Measured properties

Q: What quadrupole splitting has been measured for Co3O4 (B site, 57Fe daughter of 57Co dopant, for Fe, 298 K)?
A: 0.73 mm/s.

Q: What quadrupole splitting has been measured for BiFeO3 (polycrystal, perovskite, paramagnetic, above Neel temperature, for Fe, 677 K)?
A: 0.54 mm/s.